Experiments find that MoB2.5 (P6/mmm, AlB2 type) has a superconducting temperature of 8.1 K.

Experiments find that Ag2F (P-3m1, anti-CdI2 type) has a superconducting temperature of 0.066 K.

Experiment gives Nb3Sb a superconducting temperature of 0.2 K.

Experiment gives V3Ni (Pm-3n, A15) a superconducting temperature of 0.57 K.